Values from experiment

compound, source, piezoelectric coefficient d31 [pC/N]
"BaTiO3 (P4mm, tetragonal, [111]-poled engineered domains, 8 um domain size, along [111])", measured, -159
Pb(Zn0.3067Nb0.6133Ti0.08)O3 (poled along [111]), measured, -20